Experimental results

In the laboratory, V5Si3 (film, 293 K) shows a resistivity of 92 μΩ cm.

According to lab measurements, Cu (fcc, 500 K) has a resistivity of 3.09 μΩ cm.

In the laboratory, Cu (373 K) shows a resistivity of 2.32 μΩ cm.

According to lab measurements, Sn (tetragonal, 273 K) has a resistivity of 10 μΩ cm.

According to lab measurements, Ta (291 K) has a resistivity of 14.7 μΩ cm.

In the laboratory, Ba (polycrystal, 900 K) shows a resistivity of 216 μΩ cm.

In the laboratory, Zr (293 K) shows a resistivity of 43.5 μΩ cm.

According to lab measurements, Mo0.66Re0.34 (293 K) has a resistivity of 21.1 μΩ cm.

In the laboratory, Pb (printed as conductivity, 293 K) shows a resistivity of 21.9 μΩ cm.

According to lab measurements, Al0.996Cu0.004 (alloy, composition converted from wt%, 100 K) has a resistivity of 0.531 μΩ cm.

According to lab measurements, U (Cmcm, polycrystal, α, high purity, 873 K) has a resistivity of 54 μΩ cm.

According to lab measurements, U (α, 873 K) has a resistivity of 59 μΩ cm.

In the laboratory, Ag (commercially pure, 293 K) shows a resistivity of 1.63 μΩ cm.

According to lab measurements, Au0.087Pd0.913 (100 K) has a resistivity of 8.54 μΩ cm.

In the laboratory, UAsSe (P4/nmm, PbFCl type, in the basal plane, 300 K) shows a resistivity of 280 μΩ cm.

According to lab measurements, Cd (conductivity, 83 K) has a resistivity of 1.98 μΩ cm.

In the laboratory, LaSi2 (298 K) shows a resistivity of 274 μΩ cm.

In the laboratory, Zr (approximate, 273 K) shows a resistivity of 41 μΩ cm.

In the laboratory, Cs (bulk, 293 K) shows a resistivity of 22 μΩ cm.

In the laboratory, Ho (293 K) shows a resistivity of 86.96 μΩ cm.

In the laboratory, Ir (temperature-dependent part, residual 0.10 uohm cm subtracted, 700 K) shows a resistivity of 13.9 μΩ cm.

In the laboratory, Al (Fm-3m, A1, 273 K) shows a resistivity of 2.41 μΩ cm.

In the laboratory, W (293 K) shows a resistivity of 5.46 μΩ cm.

According to lab measurements, Zn (ideal, residual resistivity subtracted, 150 K) has a resistivity of 2.72 μΩ cm.